Experimental results

composition, source, microindentation hardness [GPa]
"Rh7B3 (load 0.5 N, 298 K)", lab-measured, 7.6
"CaF2 (ceramic, fluorite, synthesized hot-pressed optical ceramic)", lab-measured, 2.6
ZrB2, lab-measured, 22.07
TiC (made by powder metallurgy), lab-measured, 28.5
"Nb3B2 (load 0.5 N, 298 K)", lab-measured, 22.5
"SiC (α, 298 K)", lab-measured, 21.8
AlAs, lab-measured, 4.8
ZnTe, lab-measured, 0.9
"SiO2 (amorphous, glass)", lab-measured, 8.9
"MoB2 (load 0.5 N, 298 K)", lab-measured, 11.8
"AgGaTe2 (I-42d, chalcopyrite)", lab-measured, 1.8
WC, lab-measured, 17.3
"WC (polycrystal, Vickers microhardness, sintered without Co, 180 nm grains)", lab-measured, 16
"AlAs (F-43m, sphalerite)", lab-measured, 5
"Al2O3 (ceramic, unreinforced matrix, 100% dense)", lab-measured, 19
"Al8Mg5 (Fd-3m, 293 K)", lab-measured, 2.8
TaSi2 (hexagonal), lab-measured, 14.1
ZrB2 (ceramic), lab-measured, 22.05
"Al38.7O60.6Ti0.7 (amorphous, film, as-deposited by electron-beam evaporation)", lab-measured, 9.7
"SiC (ceramic, spark plasma sintered, some closed porosity)", lab-measured, 32.8
"V0.2Nb0.2Ta0.2Mo0.2W0.2C (ceramic, load 4.9 N)", lab-measured, 23.8
"CdSnP2 (I-42d, chalcopyrite)", lab-measured, 5.3
"C0.91H0.09 (amorphous, film, a-C:H, r.f. plasma from benzene, 600 V bias, sp3/sp2 0.5)", lab-measured, 18
"TaB2 (load 0.5 N, 298 K)", lab-measured, 19.6